Laboratory data

Cs7Si136 (Fd-3m, powder, type II clathrate, broad diffraction lines) | measured | unit cell a = 14.64 Å
YBa2Cu3O6.74 (powder, orthorhombic, 298 K) | measured | unit cell a = 3.818 Å, b = 3.889 Å, c = 11.668 Å